Experimental results

| formula | bond length [Å], lab-measured |
|---|---|
| WC (P-6m2, WC type, for W-C) | 2.197 |
| FeP4 (orthorhombic high-pressure (p), average, P atoms with two P neighbours, for P-P) | 2.266 |
| Ca4.5Si6O16(OH)(H2O)5 (normal 11 A tobermorite, MDO2 polytype, average over silicate tetrahedra, refined structure, for Si-O) | 1.639 |
| SiC (α, for Si-C) | 1.9 |
| MnF2 (P42/mnm, rutile, for Mn-F) | 2.12 |
| CoAs3 (Im-3, skutterudite, shorter edge of As4 group, for As-As) | 2.48 |
| In (for In-In) | 3.24 |
| Y2Mn2O7 (pyrochlore, for Mn-O) | 1.91 |
| Sr2Fe0.95V0.05MoO6 (I4/m, powder, double perovskite, Mo-O(1), 2 bonds per octahedron, for Mo-O, 300 K) | 1.96 |
| Cu3AsS4 (enargite, Cu(2) site, shortest, for Cu-S) | 2.31 |
| Na (for Na-Na) | 3.72 |
| K (for K-K) | 4.63 |
| I2 (intramolecular, for I-I, 110 K) | 2.715 |
| Cs2S (Pnma, shortest, for Cs-S) | 3.38 |
| AlO(OH) (boehmite, mean over the six bonds of the octahedral site, for Al-O) | 1.905 |
| UO2(NO3)2(H2O)6 (water 3, H1, for O-H) | 0.95 |